Experimental results

By experiment, one obtains for TiC (melting or dissociation, not distinguished) a melting point of 3147 °C.

By experiment, one obtains for HfSi2 (incongruent (peritectic)) a melting point of 1543 °C.